[experimental] Fe0.971Si0.029 (1.5% Si by weight): resistivity = 29 μΩ cm
[experimental] Np (orthorhombic, 298 K): resistivity = 122 μΩ cm
[experimental] UN (295 K): resistivity = 183 μΩ cm
[experimental] TiSi2 (Cmcm, film, C49, Ti on Si annealed 600 C, stacking faults 2e5 per cm, 298 K): resistivity = 60 μΩ cm
[experimental] Mg (hexagonal, in the basal plane): resistivity = 4.6 μΩ cm
[experimental] YBa2Cu3O7 (film, at 87 GHz; oxygen content 7-δ, δ not stated; unirradiated epitaxial film, in the basal plane, 100 K): resistivity = 72 μΩ cm
[experimental] NbN (δ, cubic): resistivity = 85 μΩ cm
[experimental] Mg (P63/mmc, hcp, along c, 293 K): resistivity = 3.77 μΩ cm